Experimental results

According to lab measurements, Cr (for N, 338 to 463 K) has an activation energy of diffusion of 115 kJ/mol.

In the laboratory, GaAs (F-43m, sphalerite, for Ga) shows an activation energy of diffusion of 400 kJ/mol.

According to lab measurements, Ta0.3W0.7 (polycrystal, intrinsic diffusion coefficient, for Ta, 1573 to 2373 K) has an activation energy of diffusion of 553.9 kJ/mol.

In the laboratory, Ni3Al (Pm-3m, L1_2, for Al) shows an activation energy of diffusion of 243 kJ/mol.

According to lab measurements, Ti (beta, second of two exponential terms, for P, 1218 to 1873 K) has an activation energy of diffusion of 237 kJ/mol.

According to lab measurements, Fe (Im-3m, bcc, fully ordered ferromagnetic state, for W) has an activation energy of diffusion of 298 kJ/mol.

According to lab measurements, Fe (α, for C, 238 to 1168 K) has an activation energy of diffusion of 83.9 kJ/mol.

In the laboratory, Fe (Fm-3m, γ, for Fe, 1183 to 1663 K) shows an activation energy of diffusion of 285 kJ/mol.

According to lab measurements, Tl (for Ag, 360 to 500 K) has an activation energy of diffusion of 48.2 kJ/mol.

In the laboratory, Si (for P) shows an activation energy of diffusion of 356 kJ/mol.

In the laboratory, Al0.97Mg0.03 (interdiffusion, for Mg, 690 to 818 K) shows an activation energy of diffusion of 122 kJ/mol.

In the laboratory, Pb (fcc, for Pb) shows an activation energy of diffusion of 102 kJ/mol.

In the laboratory, Ti (P63/mmc, α (hcp), for N) shows an activation energy of diffusion of 189 kJ/mol.

In the laboratory, Ag0.876In0.124 (for In, 773 to 1173 K) shows an activation energy of diffusion of 160.7 kJ/mol.

In the laboratory, Ti (alpha, for Ti, in the basal plane, 873 to 1133 K) shows an activation energy of diffusion of 303 kJ/mol.

In the laboratory, Al0.449Ni0.551 (polycrystal, for Co, 1323 to 1623 K) shows an activation energy of diffusion of 197.2 kJ/mol.